Values from experiment

Ba2CaWO6 (cubic) by measurement -> melting point 1420 °C
RbNp2(PO4)3 (NZP type (β), rhombohedral) by measurement -> melting point 1500 °C
S (γ) by measurement -> melting point 106.8 °C
TlBr by measurement -> melting point 463 °C
Sr(PO3)2 (α) by measurement -> melting point 980 °C
TiCu2 (incongruent, peritectic) by measurement -> melting point 892 °C
ClF (solid, triple point) by measurement -> melting point -154 °C
InAs by measurement -> melting point 936 °C
Ni12P5 by measurement -> melting point 1115 °C
As2O3 (monoclinic) by measurement -> melting point 313 °C
U6Mn (tetragonal) by measurement -> melting point 726 °C
Ta2C (incongruent) by measurement -> melting point 3400 °C
Na2O by measurement -> melting point 1134 °C
TiBe12 by measurement -> melting point 1535 °C
MoBe12 (approximate) by measurement -> melting point 1700 °C
Nb3Si by measurement -> melting point 1980 °C
K3Y(SO4)3 (incongruent (peritectic)) by measurement -> melting point 930 °C
Se (grey, trigonal) by measurement -> melting point 217 °C
ZrS2 by measurement -> melting point 1552 °C
K3PO4(H2O)7 by measurement -> melting point 45 °C
SrTiO3 (perovskite) by measurement -> melting point 2060 °C
Rb0.6K0.4Cl (solid solution at melting minimum) by measurement -> melting point 715 °C
MoF6 by measurement -> melting point 17.4 °C
Tl2GeTe3 (incongruent) by measurement -> melting point 378 °C
Na2HfF6 (incongruent) by measurement -> melting point 535 °C
BF3(SO2) by measurement -> melting point -96 °C
Al2S3 by measurement -> melting point 1118 °C
CoAs3 (Im-3, skutterudite, incongruent, peritectic decomposition temperature) by measurement -> melting point 960 °C
BaSiO3 (high-temperature form) by measurement -> melting point 1605 °C
FeCl3(H2O)6 (congruent, hydrate in the salt-water system) by measurement -> melting point 37 °C
BaTiO3 (perovskite) by measurement -> melting point 1618 °C
La2S3 (γ) by measurement -> melting point 2150 °C